Laboratory data

When NH4Zn2Cl5 is measured, the melting point is 250 °C.
When MgNi2 is measured, the melting point is 1180 °C.
Researchers measured Se2S6 and found that its melting point is 121.5 °C.
When NaBrO3 is measured, the melting point is 384 °C.
When TaC (Fm-3m, NaCl type) is measured, the melting point is 3800 °C.
Researchers measured NaF (Fm-3m, NaCl structure) and found that its melting point is 996 °C.
When ZnO (P63mc, wurtzite, under slight overpressure to prevent evaporation) is measured, the melting point is 1975 °C.
When UO2 (ceramic) is measured, the melting point is 2800 °C.
When PtP2 (cubic, approximate) is measured, the melting point is 1500 °C.
Researchers measured Be4B (tetragonal, approximate) and found that its melting point is 1160 °C.
Researchers measured CdBr2 and found that its melting point is 566 °C.
When K3SmF6 (congruent) is measured, the melting point is 882 °C.
Researchers measured NaDyF4 (incongruent) and found that its melting point is 820 °C.
Researchers measured Ba(ClO4)2 (hexagonal) and found that its melting point is 505 °C.
Researchers measured SiF4 and found that its melting point is -90.2 °C.
Researchers measured SO2 and found that its melting point is -75.7 °C.
Researchers measured WF6 and found that its melting point is 2.35 °C.
Researchers measured ZnSiP2 and found that its melting point is 1370 °C.
Researchers measured MnCl2(H2O)4 (incongruent, to dihydrate) and found that its melting point is 58 °C.
Researchers measured Zn (cph) and found that its melting point is 419.5 °C.
Researchers measured Sr and found that its melting point is 775 °C.
Researchers measured SrSi and found that its melting point is 1140 °C.
When Nb2Be19 (approximate) is measured, the melting point is 1705 °C.
Researchers measured LiGa (congruent) and found that its melting point is 730 °C.